Values from experiment

When K2Mo2O7 is measured, the melting point is 495 °C.
Researchers measured RuTa (L1_0) and found that its melting point is 2080 °C.
Researchers measured N2F4 (solid) and found that its melting point is -164.5 °C.
When Pb5SeO7 (congruent) is measured, the melting point is 805 °C.
Researchers measured V and found that its melting point is 1915 °C.
When ZrO2 is measured, the melting point is 2678 °C.
When CsNO3 is measured, the melting point is 417 °C.
When K2Hg3Ge2S8 (incongruent) is measured, the melting point is 576 °C.
When Na2GeSe3 (congruent) is measured, the melting point is 577 °C.
When Rb3ScBr6 (congruent) is measured, the melting point is 732 °C.
When YPO4 (xenotime) is measured, the melting point is 1995 °C.
Researchers measured Fe2Al5 (congruent) and found that its melting point is 1165 °C.
When Na3InI6 (incongruent) is measured, the melting point is 193 °C.
Researchers measured HCl(H2O)2 (solid) and found that its melting point is -18.5 °C.
Researchers measured YVO4 (Nd-doped laser crystal) and found that its melting point is 1810 °C.
When S (monoclinic β) is measured, the melting point is 118.95 °C.